- Cu2FeSnSe4 (incongruent): melting point (lab-measured) 772 °C
- Re (hcp): melting point (lab-measured) 3150 °C
- P4S3 (orthorhombic): melting point (lab-measured) 167 °C
- YB4 (tetragonal, approximate): melting point (lab-measured) 2800 °C